Experimental results

According to lab measurements, Li0.61Si2.37Al0.60Fe0.02P0.01O6 (at 589 nm, virgilite, in the basal plane) has a refractive index of 1.52.